According to lab measurements, LuF3 (Pnma) has a density of 8.3 g/cm³. In the laboratory, FeCr2O4 (Fd-3m, spinel) shows a density of 5.1 g/cm³. According to lab measurements, H2O (ice Ic) has a density of 0.93 g/cm³. According to lab measurements, Eu2SnS4 (orthorhombic, from X-ray cell, larger reported cell) has a density of 4.8 g/cm³. According to lab measurements, Cr3S4 (brezinaite, X-ray density) has a density of 4.1 g/cm³. According to lab measurements, Mo (specific gravity relative to water, 293 K) has a density of 10 g/cm³. In the laboratory, MnO2 (P42/mnm, β (pyrolusite), well-crystallised polianite) shows a density of 5.1 g/cm³. According to lab measurements, CdO (cubic, 300 K) has a density of 8.2 g/cm³.